Experimental results

Experiment gives CuGaS2 (ne < no) a birefringence of 0.0057.
Experiment gives CuSO4(H2O)5 (at 589 nm, chalcanthite) a birefringence of 0.029.
Experiment gives Be3Al2Si6O18 (at 589 nm, beryl) a birefringence of 0.006.
Experiment gives K3B6O10Br (R3m, at 1064 nm) a birefringence of 0.046.
Experiments find that CaAl2Si3O10(H2O)3 (at 589 nm, scolecite) has a birefringence of 0.01.
Experiments find that Fe2SiO4 (Pnma, at 589 nm, fayalite, gamma minus alpha) has a birefringence of 0.05.
Experiments find that CdS (P63mc, wurtzite) has a birefringence of 0.03.
Experiments find that SrSO4 (at 589 nm, celestite) has a birefringence of 0.009.
Experiment gives KAlSi3O8 (at 589 nm, amazonite) a birefringence of 0.008.
Experiments find that NaNO3 (calcite type, optically negative) has a birefringence of 0.25.
Experiment gives K2Zn(SeO4)2(H2O)6 (at 589 nm, monoclinic Tutton's salt) a birefringence of 0.0214.
Experiments find that CuInS2 (ne < no) has a birefringence of 0.0082.
Experiments find that BaB2O4 (beta) has a birefringence of 0.118.
Experiment gives NaBePO4 (at 589 nm, beryllonite) a birefringence of 0.012.
Experiment gives KAlSi3O8 (at 589 nm, microcline, amazonite variety) a birefringence of 0.008.
Experiment gives TiO2 (P42/mnm, at 650 nm, rutile) a birefringence of 0.279.